{"formula": "Al2O3 (ceramic, 99.5% Al2O3 ceramic, 1050 to 1472 K)", "source": "measured", "linear thermal expansion coefficient [10⁻⁶/K]": 9.72}
{"formula": "Al2O3 (sapphire, along c, 293 K)", "source": "measured", "linear thermal expansion coefficient [10⁻⁶/K]": 5.8}
{"formula": "Ni (663 K)", "source": "measured", "linear thermal expansion coefficient [10⁻⁶/K]": 15}
{"formula": "Ge (293 K)", "source": "measured", "linear thermal expansion coefficient [10⁻⁶/K]": 5.3}